Laboratory data

- LaFeAsO0.8H0.2 (powder): superconducting temperature (lab-measured) 15 K
- V3In: superconducting temperature (lab-measured) 15 K
- Be (film, approximate, thin film): superconducting temperature (lab-measured) 6 K
- Nb3Rh0.02Pt0.98 (Pm-3n, Cr3Si type): superconducting temperature (lab-measured) 9.6 K
- Y0.5Sm0.5SrBaCu3O6.94 (polycrystal, orthorhombic perovskite, argon-heated then oxygen-annealed): superconducting temperature (lab-measured) 82.02 K
- Bi2Sr2Ca0.9Y0.1Cu2O8.23 (Bi-2212): superconducting temperature (lab-measured) 90 K
- YBa2Cu3O7 (ceramic, 18O gas-phase exchanged, 111 h at 950 C, near full oxygenation): superconducting temperature (lab-measured) 90.4 K
- LaFeAsO0.89F0.11 (P4/nmm, 1111): superconducting temperature (lab-measured) 26 K
- Ga (α): superconducting temperature (lab-measured) 1.085 K
- BaSi2 (AlB2 type): superconducting temperature (lab-measured) 8.9 K
- Be (film, quench-condensed, extremely disordered film, approximate value): superconducting temperature (lab-measured) 9.3 K
- HgBa2Ca2Cu3O8 (oxygen excess, O8+delta): superconducting temperature (lab-measured) 134 K
- K3C60 (powder, pressed powder, 40-50% diamagnetic shielding fraction): superconducting temperature (lab-measured) 19 K
- YBa2Cu2.91Ni0.09O7 (polycrystal): superconducting temperature (lab-measured) 76.5 K
- Y2C2.68 (I-43d, Pu2C3 type, high-pressure synthesized): superconducting temperature (lab-measured) 11.5 K
- SrAl2Si2 (122 type, synthesized at high pressure): superconducting temperature (lab-measured) 4.6 K
- Bi2Sr2Ca2Cu3O10 (ceramic, Bi2223, approximate, sintered without oxygen annealing, cation nonstoichiometric): superconducting temperature (lab-measured) 105 K
- YBa2Cu3O6.89 (optimally doped): superconducting temperature (lab-measured) 95 K
- YBa2Cu2.9Zn0.1O7 (onset; nominal O7): superconducting temperature (lab-measured) 59 K
- V3In (Pm-3n, film, Cr3Si type, transition midpoint, diffusion coating on vanadium): superconducting temperature (lab-measured) 13.9 K
- Tl2Ba2CuO6 (I4/mmm, ceramic, Tl-2201, tetragonal, oxygen content not fixed at 6; annealed at 873 K in N2 and quenched): superconducting temperature (lab-measured) 85 K
- Nb3Sn (Pm-3n, film, A15, tin vapor diffusion film on Nb): superconducting temperature (lab-measured) 18.2 K
- YBa2Cu3O7 (orthorhombic): superconducting temperature (lab-measured) 92 K
- V: superconducting temperature (lab-measured) 5.37 K